Experimental results

formula & method & diffusion prefactor D0 [cm²/s] \\
\hline
Nb0.03U0.97 (γ, intrinsic diffusion coefficient of Nb, for Nb, 966 to 1298 K) & experiment & 0.0071 \\
Hf (P63/mmc, α (hcp), first of two values listed, for Hf) & experiment & 0.86 \\